{"formula": "HoN (Fm-3m, NaCl type)", "source": "measured", "Curie-Weiss temperature [K]": 12}
{"formula": "NdOs4P12 (Im-3, filled skutterudite)", "source": "measured", "Curie-Weiss temperature [K]": -23}
{"formula": "KCr3(SO4)2(OH)6 (jarosite)", "source": "measured", "Curie-Weiss temperature [K]": -54}
{"formula": "PbTe (film, indium-doped, defect-related magnetism, sample-dependent, laser-deposited film)", "source": "measured", "Curie-Weiss temperature [K]": 132.99}